| formula | monoclinic angle β [°], experimental |
|---|---|
| YNi2B2 (298 K) | 127 |
| In6Sn8S19 (monoclinic) | 122 |
| Cu2(OH)3Br (botallackite type) | 94 |
| HfSe3 (ZrSe3 type, variant B) | 98 |
| Na(LiAl2)(Al2Si2)O10(OH)2 (ephesite) | 95 |
| PtI3 | 101 |
| Ca2Be4(PO4)3(OH)3(H2O)5 (uralolite) | 102 |
| Co3(AsO4)2(H2O)8 (erythrite) | 105 |
| BiVO4 | 90 |
| Zr(HPO4)2(H2O) (α, P21/c setting) | 111 |
| BaS2O6(H2O)2 | 112 |
| ThC2 (α, monoclinic, cooled from 2450 °C) | 104 |
| Al(OH)3 (γ, hydrargillite) | 86 |
| Al2Ge2O7 | 111 |
| WO3 (monoclinic, 298 K) | 91 |
| Tl(PO3)3 (C form) | 97 |
| K4Sn3Ge3S14 (monoclinic) | 101 |
| Pb14As6S23 (jordanite) | 118 |
| AlCo(NH4)(PO4)2 (monoclinic, second of two monoclinic forms) | 116 |
| TlPbAsS3 (richardsollyite) | 109 |
| YCrS3 (monoclinic) | 95 |
| Ga2O3 (β) | 104 |
| V6O13 (monoclinic) | 101 |
| (NH4)2S2O8 | 140 |
| Na5Al3(AsO3(OH))4(AsO2(OH)2)2(SO4)2(H2O)4 (juansilvaite) | 90 |
| Tl6Pb32As70S140 (enneasartorite) | 102 |
| La2(OH)4SO4 (powder) | 97 |
| NdNbO4 (M (monoclinic)) | 94 |
| CoSeO3(H2O)2 (cobaltomenite) | 99 |
| Ca(IO3)2 (lautarite) | 106 |
| Cu5Si6O17(H2O)7 (gilalite) | 90 |
| Ni3Sn4 (Ni3Sn4 type) | 104 |